Laboratory data

GaN (donor, extended-defect behaviour, linked to dislocations, for N vacancy) by measurement -> defect level below the conduction band 0.23 eV
Si (acceptor, for Co) by measurement -> defect level below the conduction band 0.52 eV
Si (nitrogen-related deep level, possibly nitrogen-vacancy complex, for N) by measurement -> defect level below the conduction band 0.2 eV
Si (deep acceptor, for Au) by measurement -> defect level below the conduction band 0.55 eV
Si (ion-implanted impurity, for Cs) by measurement -> defect level below the conduction band 0.3 eV
Si (donor, isolated H at bond-centre site, activation energy, for H) by measurement -> defect level below the conduction band 0.16 eV
Si (donor, activation energy, tentative assignment, for B-H2 complex) by measurement -> defect level below the conduction band 0.175 eV
SiC (P63mc, 4H, acceptor, V4+/V3+, V1/V2 level, for V) by measurement -> defect level below the conduction band 0.9 eV
SiC (P63mc, 6H, acceptor, V1/V2 centre, for V) by measurement -> defect level below the conduction band 0.65 eV
Si (probably acceptor, for Ag substitutional-Ag interstitial pair) by measurement -> defect level below the conduction band 0.28 eV
C (diamond, donor, activation energy, for P) by measurement -> defect level below the conduction band 0.6 eV
CdTe (double donor, Te_Cd2+, Te on Cd site, for Te antisite) by measurement -> defect level below the conduction band 0.2 eV
KBr (thermal ionization energy of F' centre, from thermal lifetime, for F' centre (anion vacancy with two electrons)) by measurement -> defect level below the conduction band 0.43 eV
Si (acceptor -/0, supposedly substitutional, for Ag) by measurement -> defect level below the conduction band 0.54 eV
Ge (double acceptor, doubly charged A2-, for Fe) by measurement -> defect level below the conduction band 0.27 eV
Si (acceptor, E40 level, usually assigned to interstitial Ti, for Ti) by measurement -> defect level below the conduction band 0.09 eV
CaAlSiN3 (2+ ground state, optical photoionization threshold, approximate, for Eu) by measurement -> defect level below the conduction band 2.9 eV
Si (A center, electron trap, for vacancy-oxygen pair) by measurement -> defect level below the conduction band 0.19 eV
GaP (acceptor, for Ti) by measurement -> defect level below the conduction band 0.5 eV
CdTe (donor, for excess Cd) by measurement -> defect level below the conduction band 0.02 eV
GaP (first acceptor, substitutional, for Cr) by measurement -> defect level below the conduction band 1.2 eV
Y2O3 (3+ ground state, optical photoionization threshold, approximate, for Ce, 77 K) by measurement -> defect level below the conduction band 2.5 eV
Si (electron trap, for interstitial boron-interstitial oxygen pair (BiOi)) by measurement -> defect level below the conduction band 0.26 eV
Si (double donor, substitutional, for S) by measurement -> defect level below the conduction band 0.29 eV
Si (acceptor, metastable configuration, for phosphorus substitutional-carbon interstitial complex (PsCi)) by measurement -> defect level below the conduction band 0.3 eV
Si (acceptor, not determined very accurately, for Co) by measurement -> defect level below the conduction band 0.53 eV
SiC (P63mc, 4H, donor, thermal ionisation energy, one of two levels, for N) by measurement -> defect level below the conduction band 0.09 eV
Si (charge transition (-/0), for divacancy) by measurement -> defect level below the conduction band 0.43 eV
Si (donor, for Mn-Ga pair) by measurement -> defect level below the conduction band 0.42 eV
Ge (double donor, neutral charge state, substitutional, for Se) by measurement -> defect level below the conduction band 0.268 eV
Si (acceptor, n-type, dislocated crystal, for dislocation) by measurement -> defect level below the conduction band 0.39 eV
Si (double donor, +/++ transition, average over thermal donor species, Czochralski Si, for oxygen-related thermal donor) by measurement -> defect level below the conduction band 0.15 eV